compound, source, elastic constant C22 [GPa]
BaMgF4 (293 K), experimental, 81
Ba2NaNb5O15 (orthorhombic), experimental, 247